Values from experiment

LiNbO3 (at 1550 nm, periodically poled) by measurement -> refractive index 2.2